composition, source, elastic constant C13 [GPa]
LiNbO3 (constant electric field), lab-measured, 60
"ZnO (P63mc, wurtzite)", lab-measured, 90
"LiTaO3 (constant field, 298 K)", lab-measured, 81.1
"Zn (P63/mmc, hcp, 670 K)", lab-measured, 50.2
BaSO4 (baryte), lab-measured, 31.7
"CaMoO4 (tetragonal, 298 K)", lab-measured, 49.6
YNi2B2C (300 K), lab-measured, 125
"Hf (P63/mmc, hcp, contains 4.1 mass% Zr, 73 K)", lab-measured, 65.8
"Al4SiO8 (mullite, 298 K)", lab-measured, 96.1
"Ag2Al (P63/mmc, hcp, adiabatic, 298 K)", lab-measured, 74.6
Al2O3 (α), lab-measured, 110.9
Cd (hexagonal), lab-measured, 38.3
"As (R-3m, α-As)", lab-measured, 62.3
CaSO4(H2O)2 (gypsum), lab-measured, 28.2
"NH4H2PO4 (tetragonal, constant electric field (E = 0))", lab-measured, 20
"CaMoO4 (powellite, 298 K)", lab-measured, 47
Co (hcp), lab-measured, 103
"Hg (R-3m, α-Hg, 83 K)", lab-measured, 30.3
"ZnSO4(H2O)7 (orthorhombic, 298 K)", lab-measured, 20
"Ca0.591Na0.409Mg0.591Al0.409Si2O6 (omphacite, hydrous, about 710 ppm water)", lab-measured, 70
"CaWO4 (tetragonal, 293 K)", lab-measured, 50.4
Re (78 K), lab-measured, 194
"ZnO (zincite, 293 K)", lab-measured, 101.3
"Sn (tetragonal, adiabatic, 378 K)", lab-measured, 50.7